Experiment gives Cs2As2F8O2 (for As-F) a bond length of 1.74 Å.